Measured properties

As measured, Al3(PO4)(OH)6(H2O)6 (evansite, natural) is found to have a density of 1.939 g/cm³.
As measured, Ag2.01S (Im-3m, powder, β, argentite type, X-ray density, 503 K) is found to have a density of 7.14 g/cm³.